Al2O3 (ceramic, dielectric strength, 99.9% pure) by measurement -> breakdown field 0.135 MV/cm
Gd2O3 (film, approximate; epitaxial film grown at high temperature on GaN, leakage through dislocations) by measurement -> breakdown field 0.1 MV/cm
SiO2 (quartz) by measurement -> breakdown field 0.4 MV/cm
BeO (ceramic, 99% pure) by measurement -> breakdown field 0.138 MV/cm
SiC (3C, maximum reported value, 300 K) by measurement -> breakdown field 1 MV/cm
BeO (ceramic) by measurement -> breakdown field 0.14 MV/cm
GaP by measurement -> breakdown field 1.3 MV/cm
SiO2 (amorphous, film, 10 nm film, rapid thermal oxidation at 1150 C, average catastrophic breakdown) by measurement -> breakdown field 15 MV/cm
SiO2 (amorphous, film, PECVD oxide on n-type 3C-SiC, MOS capacitor, dry O2 anneal 950 °C) by measurement -> breakdown field 5.9 MV/cm
SrBi2Ta2O9 (film, typical approximate value, varies with thickness and electrodes) by measurement -> breakdown field 1 MV/cm
Si3N4 (amorphous, film, LPCVD, contains 4-8 at.% H) by measurement -> breakdown field 10 MV/cm
SiO2 (amorphous, fused silica, rms optical field, 30 ps laser pulses, bulk) by measurement -> breakdown field 11.68 MV/cm